Reported measurements

composition, source, density [g/cm³]
"TiO2 (brookite, approximate, natural mineral)", lab-measured, 4.14
"Ti (polycrystal, 99.7% purity)", lab-measured, 4.51
"CsB(OH)4(H2O)2 (I-4, α)", lab-measured, 2.51
"K2PdO3 (orthorhombic, X-ray density)", lab-measured, 3.6
"Cu2CdGeS4 (orthorhombic, from X-ray cell)", lab-measured, 4.6
CaF2 (Eu-doped scintillator), lab-measured, 3.18
"NaCa2Al2(PO4)2F4(OH)(H2O)2 (P21/m, morinite)", lab-measured, 2.962
Pd0.472Cu0.528 (composition converted from weight percent), lab-measured, 10.6
Ag2AsS2 (dervillite), lab-measured, 5.61
TiB2 (theoretical (fully dense)), lab-measured, 4.52
"LiAl(SiO3)2 (C2/c, spodumene, 298 K)", lab-measured, 3.188
Ga6SnTe10 (rhombohedral), lab-measured, 5.684